ZnCr2Se4 (Fd-3m, spinel, helical order) | experimental | Néel temperature 20 K
Cs2Mn3LiF12 (R-3, in 4 T applied field) | experimental | Néel temperature 3.6 K
Gd0.6Y0.4 (onset of spiral order) | experimental | Néel temperature 196 K
CuSO4(H2O)5 | experimental | Néel temperature 0.029 K
AmAs | experimental | Néel temperature 13 K
HoPt2Al3 (polycrystal, YPt2Al3 type) | experimental | Néel temperature 5.5 K
ErSb (Fm-3m, NaCl type) | experimental | Néel temperature 3.53 K
CuFeS2 (chalcopyrite) | experimental | Néel temperature 825 K
Ru2CrGe (Heusler) | experimental | Néel temperature 13 K
PtMn (fct) | experimental | Néel temperature 975 K
Fe2O3 (R-3c, hematite (α)) | experimental | Néel temperature 950 K
Cr0.98Os0.02 | experimental | Néel temperature 566 K
TbB4 (P4/mbm, UB4 type) | experimental | Néel temperature 43 K
NH4MnCl3 (approximate) | experimental | Néel temperature 105 K
Fe2TeO6 (P42/mnm, trirutile) | experimental | Néel temperature 201 K
Co2Ti (cubic Laves phase) | experimental | Néel temperature 43 K
Ho5Co6Sn18 (I41/acd, Tb5Rh6Sn18 type, antiferromagnetic-like transition below ferromagnetic transition at 127 K) | experimental | Néel temperature 7.6 K
VI2 (P-3m1, CdI2 type) | experimental | Néel temperature 16.3 K
HoCo2Ge2 (I4/mmm, powder, ThCr2Si2 type) | experimental | Néel temperature 8.5 K
Ca2Fe1.5Ga0.5O5 | experimental | Néel temperature 560 K
FeOOH (film, γ (lepidocrocite), ultrathin oxide film from 27 desorbed Langmuir-Blodgett monolayers, onset of ordering on cooling) | experimental | Néel temperature 65 K
Cs2Cu2Mo3O12 (approximate, nearly field independent at low fields) | experimental | Néel temperature 1.8 K
EuTiO3 (under compressive strain) | experimental | Néel temperature 5.3 K
ErBa2Cu3O7 (powder, Er sublattice ordering) | experimental | Néel temperature 0.618 K